According to lab measurements, Ga2O3 (β) has a band gap of 5.0 eV.
In the laboratory, LiYF4 (I41/a, scheelite) shows a band gap of 10.0 eV.